Dy (to helical order) by measurement -> Néel temperature 178.5 K
GdZn12 by measurement -> Néel temperature 16 K
MnSc2S4 (Fd-3m, spinel, spiral magnetic order) by measurement -> Néel temperature 2 K
ZnMnO3 (high-pressure phase) by measurement -> Néel temperature 18 K